Task: give the experimental result for MnCl2 (zero surface coverage, for n-hexane, 343 to 368 K).
Answer: heat of adsorption 8.1 kcal/mol

Q: What heat of adsorption has been measured for Mo (chemisorption, approximate, for H2)?
A: 40 kcal/mol.

Task: give the experimental result for W ((100) face, beta state, for N2).
Answer: heat of adsorption 75 kcal/mol

Q: What heat of adsorption has been measured for MnCl2 (zero surface coverage, for chlorobenzene, 343 to 368 K)?
A: 14 kcal/mol.

Task: give the experimental result for BN (powder, hexagonal, converted to 0 K, heterogeneous surface, for C6H12).
Answer: heat of adsorption 10 kcal/mol

Task: give the experimental result for Rh (film, initial heat, for CO).
Answer: heat of adsorption 47 kcal/mol

Task: give the experimental result for W ((100) face, desorption activation energy at zero coverage, beta2 state, for H2).
Answer: heat of adsorption 32 kcal/mol

Q: What heat of adsorption has been measured for C (powder, graphite, graphitized carbon black Sterling MTG, isosteric, zero coverage, for C6H14)?
A: 9.8 kcal/mol.

Q: What heat of adsorption has been measured for Fe (catalyst, differential heat constant with coverage, for NH3, 273 to 293 K)?
A: 18 kcal/mol.

Task: give the experimental result for Ge (chemisorption, for O2).
Answer: heat of adsorption 132 kcal/mol

Task: give the experimental result for Pd (gas phase adsorption, for H2).
Answer: heat of adsorption 26 kcal/mol

Task: give the experimental result for Cu ((111) face, for H).
Answer: heat of adsorption 56 kcal/mol

Task: give the experimental result for Co ((0001) face, for CO).
Answer: heat of adsorption 25 kcal/mol

Task: give the experimental result for Ir (region around (110), initial low coverage (maximum value), for Xe).
Answer: heat of adsorption 7 kcal/mol

Task: give the experimental result for W (metal-atom bond strength, relative to free gas atom, for O).
Answer: heat of adsorption 130 kcal/mol

Q: What heat of adsorption has been measured for Fe (approximate, coverage near zero, for H2)?
A: 35 kcal/mol.